{"formula": "ZnS", "source": "measured", "Young's modulus [GPa]": 75}
{"formula": "SiC (polycrystal average from single-crystal values, 298 K)", "source": "measured", "Young's modulus [GPa]": 401}
{"formula": "B4C", "source": "measured", "Young's modulus [GPa]": 480}
{"formula": "Co (fcc, derived from single-crystal elastic constants, along [100])", "source": "measured", "Young's modulus [GPa]": 114}
{"formula": "Pt (Fm-3m, fcc, 293 K)", "source": "measured", "Young's modulus [GPa]": 171}
{"formula": "Fe (soft iron, 293 K)", "source": "measured", "Young's modulus [GPa]": 211.4}
{"formula": "Fe78Si10B12 (amorphous)", "source": "measured", "Young's modulus [GPa]": 118}
{"formula": "Al2O3 (ceramic, sintered at 1910 C, shrinkage complete, 298 K)", "source": "measured", "Young's modulus [GPa]": 348}
{"formula": "Ge (298 K)", "source": "measured", "Young's modulus [GPa]": 131.9}
{"formula": "SiC (F-43m, film, 3C, undoped, 297 K)", "source": "measured", "Young's modulus [GPa]": 447}
{"formula": "Al (approximate typical value)", "source": "measured", "Young's modulus [GPa]": 70}
{"formula": "Ti3AlCN", "source": "measured", "Young's modulus [GPa]": 330}
{"formula": "Sm0.20Y0.80S (Fm-3m, polycrystal, NaCl type)", "source": "measured", "Young's modulus [GPa]": 121.74}
{"formula": "Ti (373 K)", "source": "measured", "Young's modulus [GPa]": 110}
{"formula": "Ba8Al15Si31 (clathrate, sample A, 298 K)", "source": "measured", "Young's modulus [GPa]": 97.75}
{"formula": "TaBe11 (polycrystal, pressed, 99.1% dense, 1643 K)", "source": "measured", "Young's modulus [GPa]": 75.9}
{"formula": "Al2O3 (average elastic modulus)", "source": "measured", "Young's modulus [GPa]": 380}
{"formula": "Zn (P63/mmc, hcp)", "source": "measured", "Young's modulus [GPa]": 104.5}
{"formula": "Fe (298 K)", "source": "measured", "Young's modulus [GPa]": 218.6}
{"formula": "Bi (low reliability, 293 K)", "source": "measured", "Young's modulus [GPa]": 34.1}
{"formula": "Cu (fcc, along [111])", "source": "measured", "Young's modulus [GPa]": 191.1}
{"formula": "Al2O3 (α, whisker)", "source": "measured", "Young's modulus [GPa]": 434}
{"formula": "Sr (polycrystal, 298 K)", "source": "measured", "Young's modulus [GPa]": 15.69}
{"formula": "Ta (350.2 K)", "source": "measured", "Young's modulus [GPa]": 205.89}